Reported measurements

composition & method & diffusion prefactor D0 [cm²/s] \\
\hline
Ta (for O, 423 to 623 K) & experiment & 0.019 \\
Fe (Im-3m, α, ferromagnetic, for Ni, 873 to 953 K) & experiment & 1.4 \\
Fe (Fm-3m, γ, for C) & experiment & 0.2 \\
W (volume diffusion, low Th content, for Th, 1993 to 2523 K) & experiment & 1 \\
Ag0.9851Pd0.0149 (for Ag, 988 to 1215 K) & experiment & 0.24 \\
Pr (polycrystal, α, for Fe) & experiment & 0.0021 \\
CaO (in the interior, not near surface, for Ca, 1273 to 1673 K) & experiment & 1.95e-07 \\
Al2O3 (ceramic, in air, for Al, 1943 to 2178 K) & experiment & 28 \\
Pd (fcc, for Pd) & experiment & 0.21 \\
ZnSe (Se-saturated, for Se, 1133 to 1293 K) & experiment & 0.13 \\
Ni0.9037Ti0.0963 (polycrystal, for Ni, 1202 to 1501 K) & experiment & 6.6 \\
Mg2SiO4 (forsterite, for Fe) & experiment & 4.17e-06 \\
Fe0.982V0.018 (for Fe, 973 to 1773 K) & experiment & 1.4 \\
Co0.9974Si0.0026 (for Co, 1465 to 1570 K) & experiment & 0.17 \\
Zn (lattice diffusion, for Zn) & experiment & 0.4 \\
Cu0.69Be0.31 (β, partial diffusion coefficient, composition approximate, for Be, 923 to 1113 K) & experiment & 0.035 \\
Na (polycrystal, bcc, for Na) & experiment & 0.16 \\
InSb (average D at low Zn concentration, Q 0.7 eV, for Zn) & experiment & 8.7e-10 \\
Fe (Fm-3m, γ, fcc, for Fe) & experiment & 0.22 \\
ZnS (for Zn, 1170 to 1200 K) & experiment & 0.0003 \\
Nb0.89Ti0.11 (for Nb, 1993 to 2433 K) & experiment & 1 \\
Al (for Al) & experiment & 1.7 \\
Si (positive interstitial, from pairing kinetics with boron, for Fe, 303 to 358 K) & experiment & 0.023 \\
Au (for Ni, 700 to 950 K) & experiment & 0.034 \\